Measured properties

formula	gap (negative if inverted) (experimental) [eV]
HgSe (F-43m, zincblende)	-0.06
HgTe (F-43m, zincblende, 4.4 K)	-0.3025